formula	heat capacity (measured) [J/(mol K)]
PuO2 (298.15 K)	66.25
MgCl2 (298.15 K)	71.2
Ca10(PO4)6Cl2 (298 K)	757.93
SrSO4 (298 K)	101.7